Values from experiment

By experiment, one obtains for LiIO3 (α, hexagonal, clamped, along c, 253 K) a static permittivity of 5.9. By experiment, one obtains for HfTiO4 (ceramic, quenched (high) form) a static permittivity of 33.3. Measurements on MgO (periclase, at 100 Hz to 100 MHz, 298 K) yield a static permittivity of 9.65. Measurements on Ba(Zn0.3167Nb0.6333Ga0.025Ta0.025)O3 (ceramic, at 2.9 GHz) yield a static permittivity of 38. By experiment, one obtains for Be3Al2Si6O18 (beryl, 1 s charging time, strongly time-dependent, along c) a static permittivity of 6.24. Measurements on Cu2S (chalcocite, real part at 0.915 GHz, lossy mineral sample, 573 K) yield a static permittivity of 11.95. By experiment, one obtains for KAlSi3O8 (orthoclase (adularia), radio frequencies, natural mineral, along b) a static permittivity of 5.8. By experiment, one obtains for NH4H2PO4 (unclamped (constant stress), along c) a static permittivity of 15. By experiment, one obtains for TiO2 (at 1 MHz, along c, 298 K) a static permittivity of 170. Measurements on Al2O3 (amorphous, film, anodic oxide, electrolytic capacitor dielectric) yield a static permittivity of 10. By experiment, one obtains for SiO2 (quartz, ST-cut X-propagation SAW substrate) a static permittivity of 4.5. Measurements on SrCl2(H2O)6 (298 K) yield a static permittivity of 8.52. By experiment, one obtains for Pb(Ti0.46Zr0.54)O3 (ceramic, rhombohedral perovskite, free, parallel to poling axis) a static permittivity of 450. Measurements on Ba4(Sm0.5Nd0.5)9.33Ti18O54 (ceramic, at 3.75 GHz) yield a static permittivity of 82. By experiment, one obtains for PbZr0.44Ti0.48(Ni0.33Sb0.67)0.08O3 (ceramic, poled, along poling axis) a static permittivity of 1840. Measurements on Al2O3 (ceramic, at 1 MHz, 99.5% pure, 298 K) yield a static permittivity of 9.7.